Reported measurements

formula & method & unit cell \\
\hline
Pb3TeO5 (powder, cubic) & experiment & a = 11.83 Å \\
Ce0.5Er1.5PbSi2S8 (trigonal) & experiment & a = 8.86 Å, c = 26.045 Å \\
ErBO3 (vaterite type, orthorhombic cell, possibly hexagonal) & experiment & a = 3.761 Å, b = 6.514 Å, c = 8.79 Å \\
Na5AgGe2S7 (monoclinic) & experiment & a = 9.146 Å, b = 10.261 Å, c = 14.863 Å \\
Al2LiAl2(Si3AlO10)(OH)8 (cookeite) & experiment & a = 5.13 Å, b = 8.89 Å, c = 14.09 Å \\
RbNdS2 (R-3m, α-NaFeO2 type) & experiment & a = 4.189 Å, c = 22.89 Å \\
SrTi2O4 (powder, K2NiF4 type, orthorhombically distorted) & experiment & a = 3.89 Å, b = 3.98 Å, c = 12.76 Å \\
Ti2AlN (211 MAX phase) & experiment & a = 2.989 Å, c = 13.614 Å \\
Mn0.8Mg0.2Fe2O4 (ceramic) & experiment & a = 8.413 Å \\
HfSe3 & experiment & b = 3.72 Å, c = 9.43 Å \\
Ca2Ba(CO3)2F2 (podlesnoite) & experiment & a = 12.501 Å, b = 5.846 Å, c = 9.443 Å \\
LiMgPO4 (olivine, Pmnb setting) & experiment & a = 5.87 Å, b = 10.15 Å, c = 4.68 Å \\